As measured, Pd (adiabatic, 298 K) is found to have an elastic constant C11 of 227 GPa.
As measured, Mo (Im-3m, bcc, 298 K) is found to have an elastic constant C11 of 465 GPa.
As measured, PbMoO4 (wulfenite, 298 K) is found to have an elastic constant C11 of 109 GPa.
As measured, Ge (298 K) is found to have an elastic constant C11 of 130 GPa.